{"formula": "H4P2O7 (Form II)", "source": "lab-measured", "melting point [°C]": 71.5}
{"formula": "CrB (orthorhombic)", "source": "lab-measured", "melting point [°C]": 2100}
{"formula": "SO2F2", "source": "lab-measured", "melting point [°C]": -137}
{"formula": "TiC0.8 (maximum melting point in Ti-C system)", "source": "lab-measured", "melting point [°C]": 3067}
{"formula": "CdHo2S4 (Fd-3m, spinel, congruent)", "source": "lab-measured", "melting point [°C]": 1570}
{"formula": "NaMnO4(H2O)", "source": "lab-measured", "melting point [°C]": 68.7}
{"formula": "Ta", "source": "lab-measured", "melting point [°C]": 3002}
{"formula": "CsPd3Cl7 (incongruent)", "source": "lab-measured", "melting point [°C]": 361}
{"formula": "CuCl", "source": "lab-measured", "melting point [°C]": 425}
{"formula": "VCl2", "source": "lab-measured", "melting point [°C]": 1350}
{"formula": "CaMgSiO4 (monticellite)", "source": "lab-measured", "melting point [°C]": 1498}
{"formula": "Pt0.798Co0.088Pd0.114 (liquidus, 3 wt% Co, 7 wt% Pd)", "source": "lab-measured", "melting point [°C]": 1740}
{"formula": "CaCl2(H2O)4", "source": "lab-measured", "melting point [°C]": 45.13}
{"formula": "Tl4SnS3 (tetragonal, incongruent)", "source": "lab-measured", "melting point [°C]": 341}
{"formula": "Ni48S52", "source": "lab-measured", "melting point [°C]": 999}
{"formula": "Ni2Ge (P63/mmc, NiAs type)", "source": "lab-measured", "melting point [°C]": 1200}
{"formula": "Na2SO4 (thenardite)", "source": "lab-measured", "melting point [°C]": 882}
{"formula": "Zr5Si4", "source": "lab-measured", "melting point [°C]": 2250}
{"formula": "Sb (gray)", "source": "lab-measured", "melting point [°C]": 630}
{"formula": "Mo5Si3", "source": "lab-measured", "melting point [°C]": 2120}
{"formula": "ZnF2 (tetragonal)", "source": "lab-measured", "melting point [°C]": 870}
{"formula": "Nd2Ge3Se9 (incongruent, peritectic)", "source": "lab-measured", "melting point [°C]": 700}
{"formula": "P (white (yellow) phosphorus, P4)", "source": "lab-measured", "melting point [°C]": 44.1}
{"formula": "Mg2Zn11 (incongruent, peritectic to liquid + MgZn2)", "source": "lab-measured", "melting point [°C]": 381}